composition & method & band gap [eV] \\
\hline
ZnSe (F-43m, zinc blende, direct, at liquid nitrogen or helium temperature, reflectivity) & experiment & 2.8 \\
NaBa4Ge3S10Cl & experiment & 3.49 \\
CuInSe2 (film, chalcopyrite, approximate value) & experiment & 1.02 \\
Sn2S3 & experiment & 1.09 \\
TlSbS2 (direct) & experiment & 1.67 \\
InAs (direct, 77 K) & experiment & 0.41 \\
InAs (direct) & experiment & 0.42 \\
SrBi2Ta2O9 (photoconductivity) & experiment & 3.94 \\
In2O3 (cubic, indirect, forbidden) & experiment & 2.6 \\
Nb2O5 (approximate value) & experiment & 3.4 \\
Ga0.5In0.5P (film, direct, ordered epilayer (sample A), PL peak, photoluminescence, 298 K) & experiment & 1.79 \\
AlP (minimum gap, Varshni fit extrapolated to 0 K, 0 K) & experiment & 2.52 \\
Se (hexagonal, 300 K) & experiment & 1.8 \\
SnTe (film, 8e+20 carriers per cm³, heavily p-type, polycrystalline; gap from fit to tunnelling conductance curve, tunnelling conductance, 4.2 K) & experiment & 0.3 \\
BiI3 (hexagonal layered, indirect) & experiment & 1.67 \\
Na2Ga2SnSSe5 (orthorhombic) & experiment & 1.63 \\
ZnTe (F-43m, sphalerite, direct, 298 K) & experiment & 2.29 \\
AlP (298 K) & experiment & 2.42 \\
Nb2O5 & experiment & 3.4 \\
GeSe (indirect) & experiment & 1.08 \\
SiC (R3m, 15R, excitonic gap, exciton binding energy not added, 2 K) & experiment & 2.99 \\
Pb5Sb8S17 (plagionite) & experiment & 1.5 \\
UO3 & experiment & 2.3 \\
Zn3P2 (indirect) & experiment & 1.38 \\
PbTe (Fm-3m, NaCl type, conduction minimum at L, 300 K) & experiment & 0.29 \\
Cd4GeS6 (direct, photocurrent quantum yield spectra) & experiment & 2.49 \\
Si (500 K) & experiment & 1.05 \\
MnTe (P63/mmc, NiAs type, bulk crystal) & experiment & 1.3 \\
C (Fd-3m, diamond, indirect, low-temperature limit, optical absorption edge) & experiment & 5.49 \\
Ga4SnSe7 (monoclinic) & experiment & 2.55 \\
GaSb (at 0 or 4 K, 4 K) & experiment & 0.8 \\
ZnS (F-43m, zincblende, low-temperature data where available) & experiment & 3.78 \\